Going from CsZnErSe₃ to Sr₂ZnSn₂OS₆, the energy gap rises from 2.63 eV to 3.52 eV.